Reported measurements

In the laboratory, BaBi2Ta2O9 (ceramic, orthorhombic, approximate, 298 K) shows a static permittivity of 400. In the laboratory, TiO2 (powder, rutile, average over directions) shows a static permittivity of 114. In the laboratory, Nd2O3 (polycrystal, 298 K) shows a static permittivity of 19.7. According to lab measurements, TiO2 (ceramic, at 100 MHz, 298 K) has a static permittivity of 104. In the laboratory, K3PO4 (at 2 MHz, 298 K) shows a static permittivity of 7.75. In the laboratory, ZrO2 (film, grown by MOD, 298 K) shows a static permittivity of 25. In the laboratory, Ba1.85Sm4.1Ti9O26 (ceramic, microwave frequency) shows a static permittivity of 76.1. According to lab measurements, KCl has a static permittivity of 4.64. According to lab measurements, BaSnO3 (Pm-3m, cubic perovskite, flux-grown, 298 K) has a static permittivity of 17. In the laboratory, Pr2.96In1.34Mg0.4Zr0.4Ga2.9O12 (Ia-3d, garnet, 298 K) shows a static permittivity of 12.61. In the laboratory, KH2PO4 (along a) shows a static permittivity of 44. According to lab measurements, Ag6Mo10O33 (ceramic, microwave, sintered at 500 C) has a static permittivity of 14.